Table 6. Energy gap of some solids
Material	E_g (eV)
Li2EuGeS4	2.54
KEuGeS4	1.71